Values from experiment

According to lab measurements, KPO3 (monoclinic) has a standard entropy of 108 J/(mol K).